Values from experiment

composition & method & thermal conductivity [W/(m K)] \\
\hline
H2O (ice, solid phase) & experiment & 2.2 \\
SiO2 (α-quartz, along c) & experiment & 12.1 \\
Si3N4 (ceramic, 298 K) & experiment & 13 \\
Si (4e+15 carriers per cm³, p-type, B-doped, 194 K) & experiment & 270 \\
Al2O3 (R-3c, ceramic, α (corundum), about 99% pure, 773 K) & experiment & 12.1 \\
LiYF4 (undoped, 100 K) & experiment & 24 \\
Yb0.18Sc1.82O3 (ceramic, 298 K) & experiment & 4.57 \\
Al (99.4+% purity, 293 K) & experiment & 222 \\
Sc1.8Yb0.2O3 (ceramic) & experiment & 4.2 \\
KY(WO4)2 (Yb-doped laser crystal) & experiment & 3.3 \\
W (approximate value, 293 K) & experiment & 170 \\
Ga (alpha, along b, 293 K) & experiment & 16 \\
SiO2 (quartz, low-temperature maximum, 10 K) & experiment & 1700 \\
Be (polycrystal, vacuum hot-pressed, hot extruded, 478 K) & experiment & 126 \\
C (pyrolytic graphite, along c, 273 K) & experiment & 6.4 \\
(La1.05S1.05)1.14NbS2 (lattice part, textured, in the basal plane, 950 K) & experiment & 0.9 \\